Reported measurements

Measurements on Ni (for C, 998 to 1293 K) yield an activation energy of diffusion of 1.7 eV.
Measurements on Si (singly negative vacancy component, for Sb) yield an activation energy of diffusion of 4.1 eV.